Values from experiment

formula	thermal conductivity (experimental) [W/(m K)]
Ge (diamond cubic)	58.3
Sr0.9La0.1TiO3 (ceramic, n-type, Bi2O3 added in synthesis, 800 K)	1.764
SiC (ceramic, engineering ceramic, density 3.10 g/cm3, 293 K)	125
ZnS (F-43m, sphalerite, 273 K)	26.6
Ti (polycrystal, commercially pure, ASTM grade 4, 198 K)	17.8
PbTe (thermoelectric material)	2.5
H2O (ice)	2.1
SnTe (lattice part)	2.6
BeO (ceramic, typical commercial ceramic, density 2.85 g/cm3)	260
Kr (solid, 5 K)	0.7
YBa2Cu3O7 (in the basal plane, 300 K)	12
ThO2 (ceramic, sintered, zero porosity, 1800 K)	2